Reported measurements

According to lab measurements, RbI has a unit cell of a = 7.3 Å.

In the laboratory, MoO3 (film, α, orthorhombic, sputtered, annealed in oxygen at 673 K) shows a unit cell of a = 3.96 Å, b = 13.86 Å, c = 3.69 Å.

In the laboratory, BaTiO3 (orthorhombic perovskite, below 5 C; cell with a and b enlarged by sqrt2) shows a unit cell of c = 3.99 Å.

In the laboratory, LiNaSO4 (α (bcc anion arrangement), 829 K) shows a unit cell of a = 5.75 Å.

In the laboratory, UO (Fm-3m, NaCl type, 298 K) shows a unit cell of a = 4.93 Å.

According to lab measurements, Zr0.5015Yb0.4985O1.75075 (Fm-3m, fluorite) has a unit cell of a = 5.179 Å.

According to lab measurements, Co21Hf2B6 (Fm-3m, Cr23C6 type (tau)) has a unit cell of a = 10.574 Å.

According to lab measurements, EuS (Fm-3m, powder, NaCl type, 303 K) has a unit cell of a = 5.953 Å.